As measured, Si (film, polycrystalline film, pseudo-isotropic) is found to have a Poisson's ratio of 0.22.
SrZrO3 was studied experimentally, and its Poisson's ratio equals 0.25.